| Material | Gap (eV) |
|---|---|
| CuBiS2 | 1.65 |
| CdSc2S4 | 2.3 |